Ag3SbS3 by measurement -> melting point 485 °C